Forbidden gap
- potassium iodate (KIO3): 4.02 eV
- Bi2O2(OH)(NO3): 3.24 eV